Values from experiment

Task: give the experimental result for GaSb (film, Te-doped n-type, 1e18-1e19 cm-3, argon plasma-assisted epitaxy on GaAs, Hall).
Answer: electron mobility 700 cm²/(V s)

Task: give the experimental result for ZnO (n-type, melt-grown, peak mobility, Hall, 78 K).
Answer: electron mobility 298 cm²/(V s)

Q: What electron mobility has been measured for CdIn2S4 (1.3e+19 carriers per cm³, grown from stoichiometric melt, Hall, 120 K)?
A: 400 cm²/(V s).

Q: What electron mobility has been measured for GaN (film, 1e+20 carriers per cm³, Si-implanted, annealed at 1250 C, approximate value, donor level order of magnitude only, Hall)?
A: 100 cm²/(V s).

Q: What electron mobility has been measured for ZnO (film, 7.4e+16 carriers per cm³, epitaxial film on a-plane sapphire, Hall)?
A: 137 cm²/(V s).

Q: What electron mobility has been measured for Si (film, 1.9e+20 carriers per cm³, phosphorus-doped polycrystalline PECVD film, Hall)?
A: 26.42 cm²/(V s).

Q: What electron mobility has been measured for FeS2 (natural crystal, 300 K)?
A: 100 cm²/(V s).

Q: What electron mobility has been measured for In2O3 (film, 3e+20 carriers per cm³, W-doped, 80 nm film, reactive plasma deposition)?
A: 89 cm²/(V s).

Task: give the experimental result for GaAs (film, 6.2e+13 carriers per cm³, n-type epitaxial layer, 20.8 um thick, compensated, Hall, 77 K).
Answer: electron mobility 123000 cm²/(V s)

Task: give the experimental result for C (Fd-3m, diamond, high-resistivity photoconducting diamond, Hall, 298 K).
Answer: electron mobility 1800 cm²/(V s)

Q: What electron mobility has been measured for InAs (film, n-type, 5e15 to 1e16 per cm3, single-crystal epitaxial film 50-150 um thick, 300 K)?
A: 32000 cm²/(V s).

Q: What electron mobility has been measured for GaP (F-43m, zincblende, 300 K)?
A: 200 cm²/(V s).

Task: give the experimental result for GaAs (2.5e+17 carriers per cm³, n-type, Bridgman-grown, mainly silicon contaminated, 78 K).
Answer: electron mobility 3680 cm²/(V s)

Task: give the experimental result for InP (7.1e+18 carriers per cm³, n-type, Sn-doped, 300 K).
Answer: electron mobility 1210 cm²/(V s)

Q: What electron mobility has been measured for SiC (P63mc, film, 1e+18 carriers per cm³, 4H, n-type, N-doped epilayer, Hall)?
A: 205 cm²/(V s).

Task: give the experimental result for InGaZnO4 (amorphous, film, 7.7e+19 carriers per cm³, n-type, nominal target composition, film Zn content differs, Hall, 298 K).
Answer: electron mobility 20.8 cm²/(V s)